By experiment, one obtains for As2Se3 (amorphous, at 10600 nm, 298 K) a refractive index of 2.8.
By experiment, one obtains for NH2SO3H (at 546.1 nm, least principal value) a refractive index of 1.553.
By experiment, one obtains for S (at 397 nm, orthorhombic (rhombic), least principal value) a refractive index of 2.017.
Measurements on CaSO4 (Cmcm, at 589 nm, anhydrite, natural mineral, least principal value) yield a refractive index of 1.57.
Measurements on Tl0.97K0.03Al(SO4)2(H2O)12 (at 431 nm, alum, 283 to 296 K) yield a refractive index of 1.5092.
Measurements on K3Fe(CN)6 (P21/c, at 589 nm, monoclinic, least principal value) yield a refractive index of 1.561.
Measurements on Na4ClSi9Al3O24 (at 589 nm, marialite, in the basal plane) yield a refractive index of 1.532.
Measurements on Ta2O5 (film, nominal rounded value) yield a refractive index of 2.